compound, source, unit cell
"TaFeTe4 (α, after heating to 450 °C, coexisting with β phase)", measured, c = 14.17 Å
"K (Im-3m, bcc)", measured, a = 5.24 Å